KBa2Ta3O10 possesses a band gap of about 3.5 eV.

With a band gap of 5.3 eV, gadolinium oxide (Gd2O3) is an insulator.